Measured properties

compound, source, magnetic order
"Cr2ZnSe4 (spiral or helical, 4.2 K)", lab-measured, antiferromagnetic
Cr3S4 (monoclinic defect NiAs-Cd(OH)2 type), lab-measured, antiferromagnetic